{"formula": "Hf2SnC (MAX phase)", "source": "experimental", "bulk modulus [GPa]": 169}
{"formula": "Mg2C (cubic)", "source": "experimental", "bulk modulus [GPa]": 87}
{"formula": "NaCl (from single-crystal elastic constants, 298 K)", "source": "experimental", "bulk modulus [GPa]": 25}
{"formula": "Ho (isothermal, 298 K)", "source": "experimental", "bulk modulus [GPa]": 40}
{"formula": "Hg (solid)", "source": "experimental", "bulk modulus [GPa]": 36}
{"formula": "MgO (adiabatic, 296 K)", "source": "experimental", "bulk modulus [GPa]": 162}
{"formula": "Cu (Fm-3m, fcc)", "source": "experimental", "bulk modulus [GPa]": 134}
{"formula": "GaAs (4-coordinated)", "source": "experimental", "bulk modulus [GPa]": 75}
{"formula": "TlReO4", "source": "experimental", "bulk modulus [GPa]": 26}
{"formula": "Cr2GaC (MAX phase)", "source": "experimental", "bulk modulus [GPa]": 188}
{"formula": "U (polycrystal, alpha, as cast, 298 K)", "source": "experimental", "bulk modulus [GPa]": 121}
{"formula": "CdSe (bulk crystal, not nanoparticles)", "source": "experimental", "bulk modulus [GPa]": 53}